formula, source, longitudinal speed of sound [km/s]
NaF (along [110]), measured, 5.52
"InP (zincblende, 300 K)", measured, 5.13
"Mg2SiO4 (forsterite, along [001])", measured, 8.565
"BeO (P63mc, wurtzite, Hill average of single-crystal elastic constants, 298 K)", measured, 12.391
Pr (293 K), measured, 2.639
"NaBi(MoO4)2 (scheelite type, along [100])", measured, 4.36
CaTiO3 (perovskite), measured, 8.84
"EuSe (Fm-3m, cubic, along [100], 77 K)", measured, 4.22
"KF (Fm-3m, rock salt, Hill average of single-crystal constants, 300 K)", measured, 4.63
"SiO2 (amorphous, fused silica)", measured, 5.95
Si, measured, 9.1
"SiO2 (amorphous, fused quartz, 293 K)", measured, 5.935
LiF (298 K), measured, 7.2
"Y3Al5O12 (Ia-3d, along [001], 300 K)", measured, 8.563
GaAs (298 K), measured, 4.7
"MgO(Al2O3)2.61 (Fd-3m, spinel, Hill average from single-crystal elastic constants, 298 K)", measured, 9.915
ZnS (β), measured, 5.51
"H2O (ice, 257 K)", measured, 3.83
"Be4B (ceramic, 1.5% voids)", measured, 12.42
"AlAs (F-43m, zincblende, along [100])", measured, 5.66
"BaO (Fm-3m, rock salt, Hill average from single-crystal constants, 298 K)", measured, 4.253
Ag, measured, 3.78
"Ge (cubic, 0 K)", measured, 5.295
"Fe (α, along [100], 293 K)", measured, 5.55
Th (293 K), measured, 2.94
"Na0.71Ca0.29Al1.29Si2.71O8 (plagioclase, along [101])", measured, 5.5
"CsI (along [111], 295.55 K)", measured, 2.132
Al (298 K), measured, 6.42
"BaMnF4 (orthorhombic, along c, 298 K)", measured, 4.95
"U (Cmcm, α, 298 K)", measured, 3.44
"MgAl2O4 (isotropic average from single-crystal moduli, 1000 K)", measured, 9.61
Cr, measured, 6.845